| compound | melting point [K], experimental |
|---|---|
| Al (Fm-3m, fcc) | 932 |
| Sn (crystal I) | 505.1 |
| Sr(OH)2 | 808.15 |
| Ni (A1) | 1726 |
| MoTa | 3008 |
| WC | 3163 |
| MnCl2 (R-3m, CdCl2 type) | 923 |
| WC | 2990 |
| Hg (solid) | 234.3 |
| Be13U | 2280 |